For La3Ru8B6, the forbidden gap is zero.

CuLa3GeSe7 (E_g = 2.0 eV) is a semiconductor.